Task: give the experimental result for Gd2O3 (Ia-3, at 589 nm, C).
Answer: refractive index 1.977